{"formula": "Ni (conductivity, dc, 298 K)", "source": "measured", "resistivity [μΩ cm]": 6.9}
{"formula": "Mo", "source": "measured", "resistivity [μΩ cm]": 5.6}
{"formula": "Au0.558Pd0.442 (70 wt% Au, 300 K)", "source": "measured", "resistivity [μΩ cm]": 18.54}
{"formula": "W (commercially pure, 298 K)", "source": "measured", "resistivity [μΩ cm]": 5.3}
{"formula": "Ag0.297Pd0.703 (composition converted from weight percent)", "source": "measured", "resistivity [μΩ cm]": 40}
{"formula": "In (ideal resistivity, 77 K)", "source": "measured", "resistivity [μΩ cm]": 1.67}
{"formula": "Ga (along b, 293 K)", "source": "measured", "resistivity [μΩ cm]": 8.1}
{"formula": "Bi (273 K)", "source": "measured", "resistivity [μΩ cm]": 109}
{"formula": "UIr2 (Fd-3m, polycrystal, MgCu2 type, residual resistivity subtracted, 300 K)", "source": "measured", "resistivity [μΩ cm]": 122}
{"formula": "Au0.85Ni0.15", "source": "measured", "resistivity [μΩ cm]": 14}
{"formula": "Nb (Im-3m, bcc, 293 K)", "source": "measured", "resistivity [μΩ cm]": 17.1}
{"formula": "Ti2AlC (300 K)", "source": "measured", "resistivity [μΩ cm]": 39}
{"formula": "Mg (in the basal plane)", "source": "measured", "resistivity [μΩ cm]": 4.2}
{"formula": "Cu0.235Ni0.765 (25 wt% Cu, 400 K)", "source": "measured", "resistivity [μΩ cm]": 42.81}
{"formula": "VC (film, deposited film, may depend on deposition, 293 K)", "source": "measured", "resistivity [μΩ cm]": 150}
{"formula": "Na (printed as conductivity)", "source": "measured", "resistivity [μΩ cm]": 4.17}
{"formula": "ZrAl3 (293 K)", "source": "measured", "resistivity [μΩ cm]": 17}
{"formula": "Bi (trigonal, in the basal plane, 298 K)", "source": "measured", "resistivity [μΩ cm]": 109.2}
{"formula": "NbN (prepared by powder nitridation, 300 K)", "source": "measured", "resistivity [μΩ cm]": 60}
{"formula": "MoB (β, 298 K)", "source": "measured", "resistivity [μΩ cm]": 23}
{"formula": "Ho (polycrystal, 1473.2 K)", "source": "measured", "resistivity [μΩ cm]": 203}
{"formula": "In (273 K)", "source": "measured", "resistivity [μΩ cm]": 8.33}
{"formula": "Eu (polycrystal, bcc, 700 K)", "source": "measured", "resistivity [μΩ cm]": 159}
{"formula": "Ag0.297Pd0.703 (nominal composition, converted from wt%)", "source": "measured", "resistivity [μΩ cm]": 40}
{"formula": "TiSi2 (film, co-sputtered, sintered at 900 C)", "source": "measured", "resistivity [μΩ cm]": 25}
{"formula": "Pt (fcc, 293 K)", "source": "measured", "resistivity [μΩ cm]": 10.5}
{"formula": "Yb (α (fcc), 298 K)", "source": "measured", "resistivity [μΩ cm]": 29.4}
{"formula": "Ag0.7Pd0.3 (electrical conductivity)", "source": "measured", "resistivity [μΩ cm]": 14.9}
{"formula": "HfC (160 K)", "source": "measured", "resistivity [μΩ cm]": 45}
{"formula": "Al (conductivity, zero frequency, 298 K)", "source": "measured", "resistivity [μΩ cm]": 2.62}
{"formula": "Ni (spectrographically standardized pure nickel, 878.2 K)", "source": "measured", "resistivity [μΩ cm]": 40.2}
{"formula": "Mo17O47 (metallic phase above 110 K transition, 300 K)", "source": "measured", "resistivity [μΩ cm]": 4000}